GdCo10Fe2B6 (R-3m) by measurement -> Curie temperature 128 K
MnNi0.8Cu0.2Si by measurement -> Curie temperature 585 K
CeMnSi2 (Cmcm, TbFeSi2 type) by measurement -> Curie temperature 398 K
Pr0.67Sr0.33Mn0.99Fe0.01O3 (Pnma, ceramic, orthorhombic perovskite, in 500 Oe field) by measurement -> Curie temperature 280 K
Fe3P0.20B0.80 by measurement -> Curie temperature 806 K
Co (above structure change at 700 K) by measurement -> Curie temperature 1390 K
CeSi1.7 by measurement -> Curie temperature 10.9 K
Gd0.54Er0.46NiAl by measurement -> Curie temperature 28 K
Gd2Co7 by measurement -> Curie temperature 762 K
FePd3 (Fm-3m, disordered fcc, atomically disordered) by measurement -> Curie temperature 497 K